In the laboratory, Ta3Sn (Pm-3n, A15, highest reported, composition may deviate from 3:1) shows a superconducting temperature of 8.4 K. According to lab measurements, Ga5V2 (Hg5Mn2 type) has a superconducting temperature of 3.55 K. In the laboratory, Nb3Pt (Pm-3n, A15, quenched from 1800 C, order parameter 0.94) shows a superconducting temperature of 8.6 K. In the laboratory, YBa2Cu3O6.9 (orthorhombic, zero resistance) shows a superconducting temperature of 90 K.